According to lab measurements, Cs2TeCl6 (against 125I/Cu, for Te, 80 K) has an isomer shift of 1.9 mm/s. In the laboratory, Fe2.875Cr0.125Al0.5Si0.5 (relative to alpha-Fe; Fe with 8 Fe nearest neighbours (B site), for Fe, 298 K) shows an isomer shift of 0.061 mm/s.